{"formula": "Ag (film, electrodeposited from cyanide bath)", "source": "lab-measured", "resistivity [μΩ cm]": 1.6}